Experimental results

LiGaO2 | lab-measured | piezoelectric coefficient d15 5.9 pC/N
Ag3AsS3 (R3c, proustite) | lab-measured | piezoelectric coefficient d15 -20 pC/N
ZnO (hexagonal) | lab-measured | piezoelectric coefficient d15 -11.34 pC/N
Ba2NaNb5O15 (orthorhombic 2mm) | lab-measured | piezoelectric coefficient d15 42 pC/N
BaTiO3 (tetragonal perovskite, single-domain, 298 K) | lab-measured | piezoelectric coefficient d15 587 pC/N
PbMg0.2367Nb0.4733Ti0.29O3 ([001] poled, small signal) | lab-measured | piezoelectric coefficient d15 164 pC/N
Ba(NO2)2(H2O) | lab-measured | piezoelectric coefficient d15 -1.03 pC/N
BaTiO3 (ceramic, poled, 298 K) | lab-measured | piezoelectric coefficient d15 250 pC/N
LiTaO3 | lab-measured | piezoelectric coefficient d15 25.71 pC/N
CdS (P63mc, wurtzite) | lab-measured | piezoelectric coefficient d15 -14 pC/N
ZnO (hexagonal (6mm)) | lab-measured | piezoelectric coefficient d15 -11.34 pC/N
ZnO (hexagonal 6mm) | lab-measured | piezoelectric coefficient d15 -11.34 pC/N
AlN (hexagonal) | lab-measured | piezoelectric coefficient d15 4 pC/N
LiGaO2 (orthorhombic, point group mm2) | lab-measured | piezoelectric coefficient d15 -6.9 pC/N
Ba2NaNb5O15 | lab-measured | piezoelectric coefficient d15 42 pC/N
K0.45Na0.55NbO3 (ceramic, poled ceramic, doped with 0.5 mol% K4CuNb8O23, 298 K) | lab-measured | piezoelectric coefficient d15 162 pC/N
GaN (wurtzite) | lab-measured | piezoelectric coefficient d15 3.1 pC/N
BaTiO3 (tetragonal perovskite, single crystal with many domains, 298 K) | lab-measured | piezoelectric coefficient d15 393.6 pC/N
CdS | lab-measured | piezoelectric coefficient d15 -14.3 pC/N
BaTiO3 (ceramic, poled ceramic, 298 K) | lab-measured | piezoelectric coefficient d15 260 pC/N
LiTaO3 | lab-measured | piezoelectric coefficient d15 26.4 pC/N
BaTiO3 (ceramic, poled ceramic) | lab-measured | piezoelectric coefficient d15 267 pC/N
PbYb0.275Nb0.275Ti0.45O3 (perovskite, 298 K) | lab-measured | piezoelectric coefficient d15 2100 pC/N
Pb(Zn0.3333Nb0.6667)0.955Ti0.045O3 ([001]-poled, multidomain, effective 4mm symmetry, 298 K) | lab-measured | piezoelectric coefficient d15 140 pC/N
BaTiO3 (tetragonal, single-domain, [001]c oriented) | lab-measured | piezoelectric coefficient d15 564 pC/N
ZnO | lab-measured | piezoelectric coefficient d15 -11.34 pC/N
LiGaO2 (orthorhombic, class 2mm) | lab-measured | piezoelectric coefficient d15 -5.9 pC/N
CdSe (hexagonal, class 6mm) | lab-measured | piezoelectric coefficient d15 -10.5 pC/N